K0.95Li0.05Ta0.31Nb0.69O3 (poled crystal, along [001], 298 K) | experimental | spontaneous polarisation 5 μC/cm²
BiSBr (II) | experimental | spontaneous polarisation 8.5 μC/cm²
Pb0.43Ba0.57Nb2O6 (tungsten bronze, maximum value) | experimental | spontaneous polarisation 30 μC/cm²
Nd0.55Y0.45MnO3 (low temperature, zero magnetic field, along c) | experimental | spontaneous polarisation 0.0083 μC/cm²
YCrO3 (Pnma, from hysteresis loop of leaky dielectric) | experimental | spontaneous polarisation 2 μC/cm²
BaTiO3 (tetragonal, approximate saturation value, along [001]) | experimental | spontaneous polarisation 26 μC/cm²
LiNbO3 (remnant polarization, bulk) | experimental | spontaneous polarisation 71 μC/cm²
BiFeO3 (saturation polarisation, approximate) | experimental | spontaneous polarisation 100 μC/cm²
Ni3V2O8 (orthorhombic, magnetically induced, below ferroelectric transition) | experimental | spontaneous polarisation 0.01 μC/cm²
Ba4Na2Nb10O30 (298 K) | experimental | spontaneous polarisation 40 μC/cm²
KH2PO4 (maximum, far below the Curie point, along c) | experimental | spontaneous polarisation 4.95 μC/cm²
LiNbO3 (approximate value, 298 K) | experimental | spontaneous polarisation 70 μC/cm²
PbZr0.95Ti0.05O3 (at the Curie temperature, 493 K) | experimental | spontaneous polarisation 23 μC/cm²
MnWO4 (approximate maximum, spin-spiral induced) | experimental | spontaneous polarisation 0.006 μC/cm²
PbZr0.52Ti0.48O3 (perovskite, maximum spontaneous polarisation) | experimental | spontaneous polarisation 39 μC/cm²
BaTiO3 (saturation polarisation) | experimental | spontaneous polarisation 26 μC/cm²
YbFeO3 (film, hexagonal, phase between 225 and 470 K) | experimental | spontaneous polarisation 4 μC/cm²
LiH3(SeO3)2 (either room-temperature or maximum value) | experimental | spontaneous polarisation 10 μC/cm²
BaTiO3 (perovskite, maximum value) | experimental | spontaneous polarisation 26 μC/cm²
(NH4)2BeF4 (along b, 153 K) | experimental | spontaneous polarisation 0.22 μC/cm²
LiTaO3 (R3c) | experimental | spontaneous polarisation 50 μC/cm²
LiNbO3 (trigonal, congruent composition) | experimental | spontaneous polarisation 71 μC/cm²
Te(OH)6(NH4H2PO4)2(NH4)2HPO4 (ferroelectric Pn, along [101]*) | experimental | spontaneous polarisation 2 μC/cm²
LiTaO3 (approximate, along c) | experimental | spontaneous polarisation 50 μC/cm²